compound, source, density [g/cm³]
Mg3Si2O5(OH)4 (serpentine), lab-measured, 2.5
"KAlSi2O6 (leucite, typical of natural samples)", lab-measured, 2.485
KPdPO4 (cubic), lab-measured, 3.49
"Sc (P63/mmc, alpha, hcp, 298 K)", lab-measured, 2.989
RbCN, lab-measured, 2.3
"SrS (cubic, 288 K)", lab-measured, 3.7
"BaY2S4 (Pnma, CaFe2O4 type)", lab-measured, 4.1
OsGe2 (monoclinic), lab-measured, 11.9